Experimental results

| formula | cohesive energy [kJ/mol], experimental |
|---|---|
| Ca (standard atomisation enthalpy at 298 K, 298 K) | 178 |
| Ag (Fm-3m, fcc) | 284 |
| Sc (enthalpy of atomization at room temperature, 298 K) | 378 |
| Fe (Im-3m, bcc, sublimation enthalpy at 298 K, 298 K) | 416.3 |